K2WO4(H2O)2 by measurement -> density 3.12 g/cm³
Ca3Al2(SiO4)3 (garnet, natural grossularite, typical specific gravity) by measurement -> density 3.61 g/cm³
Co(NH3)4(H2O)2TlCl6 (Pa-3, X-ray density) by measurement -> density 2.69 g/cm³
TaBr5 by measurement -> density 4.989 g/cm³
SrCO3 (Pnma, strontianite, given as specific gravity) by measurement -> density 3.785 g/cm³
BaCo2(SeO3)3(H2O)3 (P63) by measurement -> density 4.272 g/cm³
Nd (β, cubic, β phase) by measurement -> density 6.8 g/cm³
SiO2 (α-quartz, natural quartz, 293 K) by measurement -> density 2.6487 g/cm³
NaCaB5O6(OH)6(H2O)5 (ulexite, mineral, given as specific gravity) by measurement -> density 1.96 g/cm³
NiAl (Pm-3m, B2) by measurement -> density 5.96 g/cm³
Pr2O3 (293 K) by measurement -> density 7.07 g/cm³
Li2Na4Fe2Si12O30 (emeleusite) by measurement -> density 2.76 g/cm³
Na2S2O3 by measurement -> density 2.345 g/cm³
C (polycrystal, graphite, HOPG) by measurement -> density 2.25 g/cm³
Pb10Bi3As3S19 (kirkiite, calculated from X-ray cell) by measurement -> density 6.82 g/cm³
PBr5 (orthorhombic, 298 K) by measurement -> density 3.61 g/cm³